Experiment gives Zn3(PO4)2(H2O)4 (hopeite, mean over PO4 tetrahedra, for P-O) a bond length of 1.537 Å.